Experimental results

Mo (50 mN load) | measured | nanoindentation hardness 3.2 GPa
Si ((111) face, virgin, 7 nm indentation depth, 100 uN load) | measured | nanoindentation hardness 12 GPa
TiN (film, nanocrystalline arc-PVD coating on steel, 298 K) | measured | nanoindentation hardness 24 GPa
Fe (polycrystal, annealed powder sample) | measured | nanoindentation hardness 1.3 GPa
Ni3Ti (reaction phase in brazed joint) | measured | nanoindentation hardness 7.5 GPa
Mo (film, homogeneous film of the individual layer material) | measured | nanoindentation hardness 2.7 GPa
Si (film, 5.8e+20 carriers per cm³, phosphorus-doped polycrystalline PECVD film) | measured | nanoindentation hardness 14 GPa
TiN (film, arc ion plated coating) | measured | nanoindentation hardness 25 GPa
Al97.8Cu2.2 (α-Al solid solution, primary phase grains within directionally solidified eutectic alloy, average composition by EDS, 298 K) | measured | nanoindentation hardness 1.3 GPa
Ni0.802P0.198 (amorphous, film, electroless plated, at 50 nm indentation depth, 298 K) | measured | nanoindentation hardness 6.5 GPa
Au (film, electrodeposit from sulfite bath with hardening additive, 298 K) | measured | nanoindentation hardness 2.1 GPa
SiO2 (P3221, (01-10) face, α-quartz, cube corner tip, 5000 uN load) | measured | nanoindentation hardness 16 GPa
Ti0.71Cr0.29N (film, vacuum-arc coating, 0.5 kV pulsed bias) | measured | nanoindentation hardness 30 GPa
Si3N4 (amorphous, film, LPCVD at 800 C, about 5 at.% H, 5 g load, film on Si) | measured | nanoindentation hardness 23 GPa
C (amorphous, film, sputtered without N2, low density 1.4 g/cm3) | measured | nanoindentation hardness 16 GPa
Ca10(PO4)6(OH)2 (ceramic, hydroxyapatite, spark plasma sintered) | measured | nanoindentation hardness 7.1 GPa
SiO2 (amorphous, fused silica, deep indents at high load) | measured | nanoindentation hardness 9.5 GPa
Si (substrate, 300 uN load) | measured | nanoindentation hardness 13 GPa
C (amorphous, film, diamond-like carbon, FCVA deposited, grounded substrate, 300 uN load) | measured | nanoindentation hardness 29 GPa
TiFe1.33Sb (polycrystal) | measured | nanoindentation hardness 9.5 GPa
Hf0.44Zr0.44Ti0.12CoSb0.8Sn0.2 (polycrystal, half-Heusler) | measured | nanoindentation hardness 13 GPa
Ti3AlC2 (film, annealed magnetron-sputtered multilayer) | measured | nanoindentation hardness 3.2 GPa
CuAl2 (polycrystal, θ, 500 mN load) | measured | nanoindentation hardness 4.7 GPa
SiC (film, RF sputtered, 400 nm thick on Si) | measured | nanoindentation hardness 27 GPa